{"formula": "CdTe (n-type, chemically etched (Br in methanol) surface, approximate, with Pd)", "source": "measured", "Schottky barrier for electrons [eV]": 0.7}